- Co21Sc2B6 (Fm-3m, Cr23C6 type (tau)): unit cell (experimental) a = 10.546 Å
- KLaSiSe4 (monoclinic): unit cell (experimental) a = 6.81 Å, b = 6.94 Å, c = 9.06 Å
- Cs4Mg3F10 (orthorhombic): unit cell (experimental) a = 6.133 Å, b = 14.561 Å, c = 13.653 Å
- Tl (Im-3m, β (bcc, W type), phase stable above 503 K): unit cell (experimental) a = 3.879 Å